Laboratory data

[measured] NaAlSi2O6 (jadeite, average value for the natural mineral): birefringence = 0.0135
[measured] LiNH2SO3 (at 589 nm): birefringence = 0.007
[measured] Ca5(PO4)3(OH) (hydroxylapatite): birefringence = 0.007
[measured] NaAlSi2O6 (at 589 nm, jadeite): birefringence = 0.012
[measured] ZrSiO4 (I41/amd, at 589 nm, zircon): birefringence = 0.059
[measured] Cu2(OH)3Cl (at 589 nm, atacamite, gamma minus alpha): birefringence = 0.049
[measured] TiO2 (P42/mnm, at 2400 nm, rutile): birefringence = 0.241
[measured] Cu3(OH)2(CO3)2 (at 589 nm, azurite): birefringence = 0.11
[measured] Al2O3 (R-3c, at 900 nm, sapphire): birefringence = 0.0079
[measured] AlO(OH) (at 589 nm, boehmite): birefringence = 0.015
[measured] CaCO3 (R-3c, at 760 nm, calcite, 298 K): birefringence = 0.167
[measured] CdGeAs2 (I-42d, chalcopyrite): birefringence = 0.1
[measured] ZrO2 (P21/c, baddeleyite, greatest minus least index): birefringence = 0.07
[measured] Al2Si4O10(OH)2 (at 589 nm, pyrophyllite): birefringence = 0.048
[measured] Be3Al2Si6O18 (beryl, natural yellow gem variety (heliodor)): birefringence = 0.005
[measured] KAl3Si3O10(OH)2 (muscovite, representative value for natural mineral): birefringence = 0.038